Values from experiment

Fe (2p3/2, metallic component in partly reduced iron oxide catalyst, for Fe) by measurement -> core-level binding energy 706.7 eV
Ho (5s, for Ho) by measurement -> core-level binding energy 49.3 eV